Measured properties

[lab-measured] NiFe1.87Al0.13O4 (polycrystal, 298 K): saturation magnetisation = 0.23 T